Reported measurements

compound, source, unit cell
BaSn2S5 (orthorhombic), experimental, "a = 6.674 Å, b = 10.607 Å, c = 11.394 Å"
"BaSrFe4O8 (P-31m, powder, BaCaFe4O8 type)", experimental, "a = 5.446 Å, c = 8.082 Å"
CoCr2O4 (Fd-3m), experimental, a = 8.329 Å
BiNH4HP3O10, experimental, "a = 7.023 Å, b = 7.697 Å, c = 8.664 Å"
ZnSiO3 (monoclinic), experimental, "a = 9.79 Å, b = 9.18 Å, c = 5.3 Å"
"In2Se3 (R-3m, β, rhombohedral layered)", experimental, a = 4.05 Å
"Na3B3O6 (R-3c, F5_13 type)", experimental, "a = 11.94 Å, c = 6.49 Å"
"Ag1.55Cu0.45S (cubic, form II, 389 K)", experimental, a = 4.825 Å
Ni50.0Mn29.0Ga21.0 (14M martensite), experimental, "a = 6.19 Å, b = 5.79 Å, c = 5.47 Å"
(MoO)2P4O13, experimental, "a = 8.288 Å, b = 10.69 Å, c = 19.529 Å"
"FeTi2O4 (Fd-3m, spinel)", experimental, a = 8.47 Å
USb (face-centred cubic), experimental, a = 6.203 Å
Cs3Ir(NO2)6, experimental, a = 11.17 Å
"Eu2(SO4)3 (β, monoclinic, B2/b setting, unique axis c)", experimental, "a = 21.72 Å, b = 6.842 Å, c = 6.621 Å"
"MnPt (P4/mmm, β', CuAu I type (L1_0))", experimental, c = 3.66 Å
"YBa2Cu3O7 (powder, orthorhombic, nominal oxygen content)", experimental, "a = 3.823 Å, b = 3.888 Å, c = 11.67 Å"